formula	Schottky barrier for electrons (lab-measured) [eV]
GaAs (n-type epitaxial layer, with Pt)	0.94
GaP (chemically prepared surface, with Al, 298 K)	1.14